Experimental results

NaSH (Fm-3m, β (B1), above 360 K) was studied experimentally, and its unit cell equals a = 6.05 Å. GaPO4 (291 K) was studied experimentally, and its unit cell equals a = 4.903 Å, c = 11.051 Å. Fe4Mn77Si19 (K-phase, subcell; true supercell c is doubled) was studied experimentally, and its unit cell equals c = 8.734 Å. MgS (cubic, 298 K) was studied experimentally, and its unit cell equals a = 5.2 Å. As measured, K0.5WO3 (P4/mbm, tetragonal tungsten bronze) is found to have a unit cell of a = 12.3 Å, c = 3.8 Å. Cs2V5O13 (I4mm, tetragonal) was studied experimentally, and its unit cell equals a = 7.762 Å, c = 11.74 Å. GaP (F-43m, zincblende, 300 K) was studied experimentally, and its unit cell equals a = 5.451 Å. As measured, K0.75NbMoP3O12 is found to have a unit cell of a = 8.852 Å, b = 9.145 Å, c = 12.517 Å.